Laboratory data

Cr (at 563.5 nm) by measurement -> extinction coefficient 4.41
NbSi2 (P6222, at 206.6 nm, C40, in the basal plane) by measurement -> extinction coefficient 3.2
V (at 124 nm) by measurement -> extinction coefficient 0.74
TiSi2 (at 399.9 nm, C54, along a) by measurement -> extinction coefficient 2.302
Ti (at 632.8 nm) by measurement -> extinction coefficient 3.62
SiO2 (at 28650 nm, α-quartz, along c) by measurement -> extinction coefficient 0.1935
Ni (at 488 nm) by measurement -> extinction coefficient 3.2
InSb (at 371.2 nm) by measurement -> extinction coefficient 2.28
Nb (at 632.8 nm) by measurement -> extinction coefficient 3.6
CrN (film, at 248 nm) by measurement -> extinction coefficient 1.007
NaCl (film, at 55000 nm) by measurement -> extinction coefficient 4.11
Cr (at 600 nm, polished bulk metal) by measurement -> extinction coefficient 4.55
Ge2Sb2Te5 (film, at 405 nm, crystalline, 298 K) by measurement -> extinction coefficient 4.1
NbSi2 (P6222, at 206.6 nm, C40, along c) by measurement -> extinction coefficient 2.693
InP (at 590 nm) by measurement -> extinction coefficient 0.334
MgF2 (at 92 nm) by measurement -> extinction coefficient 0.42
InAs (at 206.6 nm) by measurement -> extinction coefficient 2.112